formula & method & melting point [°C] \\
\hline
K (cubic) & experiment & 64 \\
CuI (marshite) & experiment & 605 \\
KHSO4 (melt decomposes) & experiment & 210 \\
KNO3 (freezing point) & experiment & 337 \\
Cr (cubic) & experiment & 1910 \\
SiHCl3 & experiment & -128 \\
B13C2 (congruent) & experiment & 2490 \\
BaI2 (orthorhombic) & experiment & 711 \\
B4C (listed as melting or softening temperature) & experiment & 2450 \\
GaBr3(NH3) & experiment & 124 \\
SbCl5 & experiment & 3 \\
KCl (Fm-3m, rock salt) & experiment & 778 \\